Researchers measured Si (doped with 5e20 B/cm3, effective value possibly raised by Cu-B pairing, for Cu, 673 to 973 K) and found that its activation energy of diffusion is 0.43 eV.
Researchers measured MgO (Fm-3m, rocksalt, doped with 900 ppm Ca, for Cr) and found that its activation energy of diffusion is 2.82 eV.
When Si (fast component, for Pm) is measured, the activation energy of diffusion is 0.13 eV.
Researchers measured AlAs (film, intrinsic, As-rich (about 1 atm As), for Ga) and found that its activation energy of diffusion is 3.48 eV.
Researchers measured Si (intrinsic diffusion, for P) and found that its activation energy of diffusion is 3.69 eV.
When Ni (for Ni) is measured, the activation energy of diffusion is 2.82 eV.
Researchers measured Nb (for H) and found that its activation energy of diffusion is 0.10593 eV.
When ZnS (above 1303 K, for Zn) is measured, the activation energy of diffusion is 6.5 eV.
When ZnO (for Cu) is measured, the activation energy of diffusion is 4.2 eV.
When Ag0.70Zn0.30 (for Zn) is measured, the activation energy of diffusion is 1.53 eV.
When Si (apparent activation energy, for Ga) is measured, the activation energy of diffusion is 3.75 eV.
Researchers measured ZnO (for Cu) and found that its activation energy of diffusion is 4.8 eV.
When GaAs (for Cd, 1123 to 1423 K) is measured, the activation energy of diffusion is 2.6 eV.
When Zr (β, for Zn, 1273 to 1453 K) is measured, the activation energy of diffusion is 1.9037 eV.
When InAs (for Cu, 513 to 783 K) is measured, the activation energy of diffusion is 0.52 eV.
When SiO2 (amorphous, film, out-diffusion from P-doped oxide, below 0.5 mol% P2O5, for P) is measured, the activation energy of diffusion is 4.44 eV.